## Na2SO3 (P-3)
Experimental results
unit cell: a = 5.459 Å, c = 6.165 Å

## K2CrO4 (oP28)
Experimental results
unit cell: a = 5.92 Å

## GaAs (film, low-temperature MBE, 0.35% As antisites)
Experimental results
unit cell: a = 5.656 Å

## Se (R-3, rhombohedral)
Experimental results
unit cell: c = 4.47 Å

## Rb4LiH3(SO4)4 (P41)
Experimental results
unit cell: a = 7.615 Å, c = 29.458 Å

## FeZr2 (Fd-3m, NiTi2 type, high-temperature phase)
Experimental results
unit cell: a = 12.14 Å

## BaUO3.06 (powder, cubic perovskite)
Experimental results
unit cell: a = 4.401 Å

## MoS2 (molybdenite)
Experimental results
unit cell: a = 3.15 Å, c = 12.3 Å